Values from experiment

Experiment gives MnAl4 (orthorhombic) a unit cell of a = 6.795 Å, b = 9.343 Å, c = 13.897 Å.

Experiments find that NH4HSO4 (monoclinic, class m) has a unit cell of a = 14.26 Å, b = 4.62 Å, c = 14.8 Å.

Experiments find that CuGe2P3 (F-43m, E1, F-43m) has a unit cell of a = 5.375 Å.

Experiments find that CuInSe2 (I-42d, chalcopyrite, 298 K) has a unit cell of a = 5.785 Å, c = 11.57 Å.

Experiment gives NdS (Fm-3m, NaCl type) a unit cell of a = 5.69 Å.

Experiments find that MnTi4(PO4)6 (R-3) has a unit cell of a = 8.513 Å, c = 21.008 Å.

Experiment gives La0.98Y0.02B6 a unit cell of a = 4.155 Å.

Experiment gives PbFe3(SO4)(PO4)(OH)6 (R-3m, corkite) a unit cell of a = 7.28 Å, c = 16.821 Å.

Experiments find that LaNiSn (TiNiSi type) has a unit cell of a = 7.552 Å, b = 4.661 Å, c = 7.636 Å.

Experiment gives U (α, 298 K) a unit cell of a = 2.853 Å, b = 5.865 Å, c = 4.954 Å.

Experiments find that MgGa2O4 (Fd-3m, H1_1 (spinel type)) has a unit cell of a = 8.3 Å.

Experiment gives HfAl (TlI type, Amma setting) a unit cell of a = 4.28 Å, b = 3.253 Å, c = 10.822 Å.